Measured properties

Measurements on Bi2Sr2Ca2Cu3O10 (orthorhombic 2223) yield a unit cell of c = 37 Å.
By experiment, one obtains for Ti (P63/mmc, α, hexagonal close-packed, 298 K) a unit cell of a = 2.95 Å.
Measurements on Sn24P19.3Br2.35I5.65 (clathrate-I) yield a unit cell of a = 10.92 Å.
Measurements on YbCl3 (monoclinic) yield a unit cell of a = 6.73 Å, b = 11.65 Å, c = 6.38 Å.
By experiment, one obtains for (ZrO2)0.97(Y2O3)0.03 (P42/nmc, tetragonal, fluorite-type non-primitive cell, 298 K) a unit cell of a = 5.102 Å.
By experiment, one obtains for Ti5Si4 (P41212, tetragonal, Zr5Si4 type) a unit cell of a = 6.713 Å, c = 12.19 Å.
Measurements on Mn26Si45 (Mn26Si45 type) yield a unit cell of a = 5.515 Å, c = 113.36 Å.
Measurements on Sn24P19.3Cl0.49I7.51 (Pm-3n, type-I clathrate) yield a unit cell of a = 10.941 Å.
Measurements on ZrSi2 (orthorhombic) yield a unit cell of a = 3.728 Å, b = 14.64 Å, c = 3.677 Å.
Measurements on Pb10Ge3Se3O24F2 (P63/m, powder, apatite, mean of two preparations) yield a unit cell of c = 7.55 Å.
Measurements on Cr5Al8 (D8_10 type) yield a unit cell of a = 12.72 Å, c = 7.93 Å.
Measurements on V yield a unit cell of a = 3.026 Å.